composition & method & Néel temperature [K] \\
\hline
BaMnO3 (15R, approximate) & experiment & 230 \\
NiO & experiment & 523.15 \\
CsNiCl3 (lower of two magnetic transitions) & experiment & 4.36 \\
Cr0.979Co0.021 & experiment & 300 \\
TbNi2B2C & experiment & 15.5 \\
GdBa2Cu3O7 (ceramic, Gd sublattice, oxygen-deficient O7-x) & experiment & 2.2 \\
GeV4S8 & experiment & 13 \\
Mn3GaN0.5 (perovskite, on cooling, first-order transition) & experiment & 524 \\
MoF3 & experiment & 185 \\
YMnO3 (orthorhombic, Mn moment ordering) & experiment & 42 \\
CsNiBr3 (upper of two successive magnetic transitions) & experiment & 13.46 \\
Pu2O3 (P-3m1, β, hexagonal La2O3 type) & experiment & 19 \\
Tl2NiF4 (I4/mmm, K2NiF4 type) & experiment & 100 \\
Li3Ni2SbO6 (C2/m, polycrystal, approximate, susceptibility maximum at 0.1 T) & experiment & 15 \\
CeIr(In0.925Cd0.075)5 (inhomogeneous order, approximate, nominal Cd content) & experiment & 2.3 \\
Er0.9Pr0.1 (polycrystal) & experiment & 65.4 \\